Al3Ti was studied experimentally, and its density equals 3.36 g/cm³.

Cr2O3 (R-3c, eskolaite, corundum type, from X-ray cell) was studied experimentally, and its density equals 5.224 g/cm³.

Sn (solid at the melting point, 505 K) was studied experimentally, and its density equals 7.17 g/cm³.

LaScO3 (perovskite, from unit-cell volume) was studied experimentally, and its density equals 5.786 g/cm³.

As measured, PuP is found to have a density of 9.974 g/cm³.

Mo (specific gravity) was studied experimentally, and its density equals 10.2 g/cm³.

As measured, Al(OH)3 (P21/c, gibbsite) is found to have a density of 2.421 g/cm³.

As measured, CaF2 (Fm-3m, fluorite, specific gravity of gem mineral) is found to have a density of 3.18 g/cm³.

As measured, NaAlSi3O8 (high-temperature albite) is found to have a density of 2.62 g/cm³.

Na2Ca(SO4)2(H2O)2 (monoclinic) was studied experimentally, and its density equals 2.64 g/cm³.

Y2(CO3)3(H2O)2 (Cmc21, orthorhombic) was studied experimentally, and its density equals 3.12 g/cm³.

Na2SO4 (anhydrous) was studied experimentally, and its density equals 2.68 g/cm³.

Ca3Cu5Si9O26 (C2/c, liebauite, X-ray density) was studied experimentally, and its density equals 3.62 g/cm³.

As measured, SrFe12O19 (M-type hexagonal ferrite, flame-fusion crystal, SrO:Fe2O3 1:6.3, 5% Fe2+) is found to have a density of 5.11 g/cm³.

As (γ, yellow, rhombic, 293 K) was studied experimentally, and its density equals 1.97 g/cm³.

As measured, GaP0.78As0.22 (293 K) is found to have a density of 4.42 g/cm³.

As measured, SiCl4 (solid) is found to have a density of 1.9 g/cm³.

Bi (α) was studied experimentally, and its density equals 9.81 g/cm³.

Rb (Im-3m, bcc, 293 K) was studied experimentally, and its density equals 1.53 g/cm³.

As measured, CaMgSiO4 (Pnma, monticellite (olivine), 298 K) is found to have a density of 3.116 g/cm³.

As measured, Ca4Al2Fe2O10 (brownmillerite) is found to have a density of 3.74 g/cm³.

Mg2Al4Si5O18 (cordierite) was studied experimentally, and its density equals 2.5 g/cm³.

As measured, Zn3Sb2 (orthorhombic) is found to have a density of 6.33 g/cm³.

HfSiO4 was studied experimentally, and its density equals 6.97 g/cm³.

CeCO3F (bastnaesite, natural mineral, Ce partly replaced by other rare earths) was studied experimentally, and its density equals 5.0254 g/cm³.

YBa2Cu3O7 (theoretical density from x-rays) was studied experimentally, and its density equals 6.383 g/cm³.

Mg (polycrystal, >99% pure, annealed, 298 K) was studied experimentally, and its density equals 1.74 g/cm³.

Ca12Al14O33 (I-43d, cubic) was studied experimentally, and its density equals 2.7 g/cm³.

RbH2PO4 (298 K) was studied experimentally, and its density equals 2.858 g/cm³.

As measured, ZnS (F-43m, zincblende, natural, 0.16 wt% Fe) is found to have a density of 4.098 g/cm³.

As measured, Ag2Cr2O7 (298 K) is found to have a density of 4.77 g/cm³.

As measured, MnFe2O4 (jacobsite) is found to have a density of 4.87 g/cm³.